Values from experiment

In the laboratory, ZnSe (acceptor, Se site, approximate, for P) shows a defect level above the valence band of 87 meV.
According to lab measurements, InP (acceptor, for Fe) has a defect level above the valence band of 650 meV.